Reported measurements

compound, source, Poisson's ratio
"Zr (α, hcp)", measured, 0.33
Cr (bcc), measured, 0.21
"Au (polycrystal, wrought, annealed, 99.99% pure)", measured, 0.42
"SiC (ceramic, α, 1% voids, 3.177 g/cm3)", measured, 0.16
B4C (polycrystal), measured, 0.16
"Ni (polycrystal, nanocrystalline electrodeposit, grain size 30 nm, quasi-isotropic)", measured, 0.31
"Zn (P63/mmc, hcp)", measured, 0.27
KI (Fm-3m), measured, 0.3
"YbP (Fm-3m, NaCl structure, derived from measured C11 and C12, along [001])", measured, 0.35
"Mg2SiO4 (isotropic average from elastic moduli, 700 K)", measured, 0.24
Si (treated as isotropic solid), measured, 0.22
"Si3N4 (ceramic, from polysilazane precursor, extremely dense)", measured, 0.27
"Al2O3 (ceramic, 99.8% alumina, sintered, not fully dense)", measured, 0.21
"SiO2 (P42/mnm, stishovite)", measured, 0.22
"Pd (polycrystal, pure, cast, 291 K)", measured, 0.39
Cr (323 K), measured, 0.24
"BaF2 (Fm-3m, fluorite, from stiffness constants, along [100])", measured, 0.31
"CaF2 (polycrystal, Hill average computed from single-crystal elastic constants, 693 K)", measured, 0.3
"Ti (polycrystal, commercially pure 99.5 wt%, annealed, 298 K)", measured, 0.34
MgF2, measured, 0.3
"Al (polycrystal, >99.5% pure, annealed, 298 K)", measured, 0.33
Nb (bcc), measured, 0.38
"Mg2SiO4 (isotropic aggregate average, 1300 K)", measured, 0.25
"W (isotropic average from single-crystal elastic constants, 80 K)", measured, 0.28
Cr (polycrystal), measured, 0.21
"K (Im-3m, bcc, -S12/S11 from single-crystal compliances, along [100])", measured, 0.45
"Ti (polycrystal, polycrystalline average)", measured, 0.32
Fe (298 K), measured, 0.3
Dy (derived from other measured elastic data), measured, 0.24
ZnTe (F-43m), measured, 0.31
"Ge (from cubic elastic compliances, -s12/s11, along [100])", measured, 0.27
Nb2AlC (P63/mmc), measured, 0.21